Experiments find that ZnSiAs2 (I-42d, chalcopyrite, d14, relative to GaAs d14 = 90 pm/V) has a second-harmonic coefficient of 73 pm/V.
Experiment gives LiNbO3 (at 1150 nm, d22) a second-harmonic coefficient of 2.1 pm/V.
Experiments find that KNbO3 (at 1064 nm, d322) has a second-harmonic coefficient of 13.1 pm/V.
Experiments find that KNbO3 (at 1064 nm, d31, IRE sign convention, sign disputed) has a second-harmonic coefficient of -11.3 pm/V.
Experiments find that KNbO3 (at 1064 nm, d31) has a second-harmonic coefficient of 10.8 pm/V.
Experiments find that LiNbO3 (at 1064 nm, d31, Li/Nb = 0.852, relative to quartz d11) has a second-harmonic coefficient of -3.45 pm/V.
Experiment gives LiNbO3 (at 1313 nm, d33, absolute value, congruent (Li/Nb = 0.946)) a second-harmonic coefficient of 19.5 pm/V.
Experiments find that SiO2 (at 633 nm, quartz, d11) has a second-harmonic coefficient of 0.32 pm/V.
Experiment gives LiNbO3 (d33, periodically poled crystal) a second-harmonic coefficient of 27 pm/V.
Experiment gives LiTaO3 (at 1064 nm, d33, relative to quartz d11 = 0.3 pm/V) a second-harmonic coefficient of 13.8 pm/V.
Experiments find that Ba2NaNb5O15 (d32) has a second-harmonic coefficient of -13.22 pm/V.
Experiments find that KH2AsO4 (at 694.3 nm, d36) has a second-harmonic coefficient of 0.315 pm/V.